Measured properties

When Co2CrAl (Pm-3m, film, B2, epitaxial film annealed at 700 C, 4 K) is measured, the saturation moment per atom is 0.325 μB. When Ni0.932Si0.068 (extrapolated to 0 K) is measured, the saturation moment per atom is 0.36 μB. Researchers measured Co2FeSi (Fm-3m, L2_1, 10.2 K) and found that its saturation moment per atom is 1.477 μB. When ErNi0.90Al1.10 (P-62m, Fe2P type) is measured, the saturation moment per atom is 2.47 μB. When Y3Fe4.3Zn0.7O11.3F0.7 (Ia-3d, garnet, 0 K) is measured, the saturation moment per atom is 0.085 μB. When Co (close-packed cubic) is measured, the saturation moment per atom is 1.7 μB. Researchers measured Fe0.6Pd0.4 and found that its saturation moment per atom is 1.89 μB. Researchers measured FePd3 (Pm-3m, Cu3Au type, 300 K) and found that its saturation moment per atom is 1.06 μB. Researchers measured Fe (bulk) and found that its saturation moment per atom is 2.2 μB. When Fe (bcc, 4.2 K) is measured, the saturation moment per atom is 2.22 μB. Researchers measured Fe3N (ε, hexagonal, approximate value) and found that its saturation moment per atom is 1.35 μB. Researchers measured Co2MnSi (Fm-3m, film, L2_1, 298 K) and found that its saturation moment per atom is 1.18 μB. When Fe2.75Cr0.25Al0.5Si0.5 (spontaneous magnetisation at 300 K, 300 K) is measured, the saturation moment per atom is 0.9 μB. When Co2MnGa (L21, spontaneous magnetisation at 4.2 or 5 K) is measured, the saturation moment per atom is 1.01 μB. When Tb3Fe5O12 (garnet, spontaneous magnetisation at T, ferrimagnet, along [111], 283 K) is measured, the saturation moment per atom is 0.0198 μB. When Cu2MnAl (Fm-3m, L2_1 (Heusler), approximate, per Mn atom, fully ordered, extrapolated to 0 K) is measured, the saturation moment per atom is 1 μB. When Fe3O4 (magnetite, spinel) is measured, the saturation moment per atom is 0.6 μB. When Fe2O3 (γ (maghemite)) is measured, the saturation moment per atom is 0.478 μB. When AlCMn3 (cubic perovskite) is measured, the saturation moment per atom is 0.75 μB. When Fe2C (χ) is measured, the saturation moment per atom is 1.17 μB. When Co (P63/mmc, hcp, low temperature) is measured, the saturation moment per atom is 1.7 μB. Researchers measured Au2MnAl (Fm-3m, L2_1) and found that its saturation moment per atom is 1.05 μB. Researchers measured Li0.5FeCr1.5O4 (spinel) and found that its saturation moment per atom is 0.0786 μB. When Co2MnSn (Fm-3m, film, L2_1 Heusler, 5 K) is measured, the saturation moment per atom is 1.24 μB.